LiAlB₁₄ has a 1.82 eV band gap. For ThB, the band gap is zero.